Measured properties

Sr2NiWO6 (I4/m, powder, tetragonal double perovskite, nanocrystalline, 49 nm crystallites) by measurement -> magnetic order antiferromagnetic
Rh2MnGe (Fm-3m, L21) by measurement -> magnetic order ferromagnetic
DyFeO3 (orthoferrite, Dy sublattice, below about 4.5 K) by measurement -> magnetic order antiferromagnetic
MnGa (tetragonally distorted CsCl type) by measurement -> magnetic order ferromagnetic
Fe3Al (Fm-3m, DO3, atomically ordered) by measurement -> magnetic order ferromagnetic
ErCu2Si2 (I4/mmm, ThCr2Si2 type) by measurement -> magnetic order antiferromagnetic
FeOCl (Pmmn) by measurement -> magnetic order antiferromagnetic
CoF3 by measurement -> magnetic order antiferromagnetic
YCrO3 (powder, orthorhombic, 5 K) by measurement -> magnetic order antiferromagnetic
CuO (bulk) by measurement -> magnetic order antiferromagnetic
Mn3AlC (Pm-3m, perovskite, carbon content x about 1 to 1.2) by measurement -> magnetic order ferromagnetic
Nd2CuO4 (T' structure, order of Cu moments) by measurement -> magnetic order antiferromagnetic